Reported measurements

Li10GeP2S12 (for Li) | experimental | activation energy of ionic conduction 26 kJ/mol
(CeO2)0.95(CaO)0.05 (fluorite, 5 mol% CaO doped, for O) | experimental | activation energy of ionic conduction 80 kJ/mol
NaAl11O17 (P63/mmc, beta alumina, from Arrhenius fit of conductivity times T, for Na, 123 to 1093 K) | experimental | activation energy of ionic conduction 16 kJ/mol
Li6BaLa2Ta2O12 (polycrystal, garnet-related, for Li) | experimental | activation energy of ionic conduction 39 kJ/mol
NaI (intrinsic) | experimental | activation energy of ionic conduction 118 kJ/mol
Li4.8Si0.2Al0.8S4 (for Li) | experimental | activation energy of ionic conduction 50 kJ/mol
KCl (extrinsic, low-temperature region, for K, 523 to 723 K) | experimental | activation energy of ionic conduction 96 kJ/mol
Li3.4Si0.4P0.6S4 (polycrystal, for Li) | experimental | activation energy of ionic conduction 28 kJ/mol
Zr0.9Sm0.2O2.1 (10 mol% Sm2O3, for O) | experimental | activation energy of ionic conduction 92 kJ/mol
Na0.6Cr0.6Ti0.4O2 (ceramic, P2, for Na) | experimental | activation energy of ionic conduction 23 kJ/mol
LiScO2 (ceramic, previously reported value, for Li) | experimental | activation energy of ionic conduction 101 kJ/mol